## Ca4Al8Si16O48(H2O)14 (at 589 nm, leonhardite, natural mineral, minor Na and K, least principal value)
Lab-measured results
refractive index: 1.507

## Ba(ClO4)2(H2O)3
Lab-measured results
refractive index: 1.533

## KH2PO4 (at 690.7 nm, tetragonal, along c, 298 K)
Lab-measured results
refractive index: 1.4655

## InP (at 365 nm)
Lab-measured results
refractive index: 3.19

## PbS2O6(H2O)4 (at 589 nm, in the basal plane)
Lab-measured results
refractive index: 1.6366

## Al2O3 (sapphire, wavelength not stated; range 0.1-5 um)
Lab-measured results
refractive index: 1.76

## HfO2 (film, at 550 nm, dip-coated film, traces of Cl)
Lab-measured results
refractive index: 2.04

## BaFe2Si2O7 (at 589 nm, andremeyerite, greatest principal value)
Lab-measured results
refractive index: 1.76